Experiment gives CuAu (P4/mmm, tetraauricupride, 20 g load, natural mineral grains) a Vickers hardness of 294 kgf/mm².

Experiment gives Cu5Se4 (athabascaite, 15 g load) a Vickers hardness of 78 kgf/mm².

Experiments find that B4C (R-3m, B4C type) has a Vickers hardness of 3200 kgf/mm².

Experiments find that B4C (rhombohedral, microhardness) has a Vickers hardness of 3700 kgf/mm².

Experiment gives NbC (Fm-3m, NaCl type) a Vickers hardness of 2050 kgf/mm².

Experiments find that (NiO)0.300(ZnO)0.198(Fe2O3)0.502 (ceramic, hot-pressed) has a Vickers hardness of 750 kgf/mm².

Experiments find that Pt0.958Zr0.042 (2 wt% solute, solution-treated and water-quenched) has a Vickers hardness of 223 kgf/mm².

Experiments find that AlN has a Vickers hardness of 1230 kgf/mm².